Reported measurements

| formula | band gap [eV], experimental |
|---|---|
| SiC (hexagonal) | 3.3 |
| Li7Cd4.5Ge4Se16 (orthorhombic) | 2.2 |
| GaSb (direct, optical absorption, 1.7 K) | 0.8 |
| ZrO2 (film, in ZrO2/SrO/ZrO2 capacitor stack, approximate, photoconductivity) | 5.5 |
| LaMnO3 (approximate, p-type) | 1.1 |
| CuGaSe2 (I-42d, chalcopyrite, direct, approximate) | 1.7 |
| GaSe | 2.0 |
| SnO2 (approximate value) | 3.7 |
| Hg0.55Cd0.45Te (300 K) | 0.5 |
| NiO | 4.0 |
| HfO2 (gate oxide) | 6.0 |
| Hg0.795Cd0.205Te (direct, 71 K) | 0.1 |